{"formula": "SmCu2In (Fm-3m, MnCu2Al type)", "source": "experimental", "unit cell": "a = 6.73 Å"}